When NaCl (fracture surface energy, in liquid N2, 77 K) is measured, the surface energy is 0.3 J/m².

Researchers measured Ge ((111) face, 1209 K) and found that its surface energy is 0.76 J/m².

Researchers measured Si ((111) face, near liquid nitrogen temperature) and found that its surface energy is 1.23 J/m².

Researchers measured SiO2 ((10-11) face, quartz, 77 K) and found that its surface energy is 0.41 J/m².

When LiF ((100) face, 298 K) is measured, the surface energy is 0.563 J/m².

When NaCl ((100) face, in vacuum or inert atmosphere, 298 K) is measured, the surface energy is 0.3 J/m².

Researchers measured Cu ((100) face, 300 K) and found that its surface energy is 1.7 J/m².

Researchers measured GaAs ((110) face) and found that its surface energy is 0.86 J/m².

Researchers measured CaF2 ((111) face, fracture energy) and found that its surface energy is 0.51 J/m².

When NaCl ((001) face, in vacuum, 77 K) is measured, the surface energy is 0.283 J/m².

Researchers measured BaF2 ((111) face, extrapolated to 0 K, 0 K) and found that its surface energy is 0.28 J/m².

When CaF2 ((111) face, in liquid N2, 77 K) is measured, the surface energy is 0.45 J/m².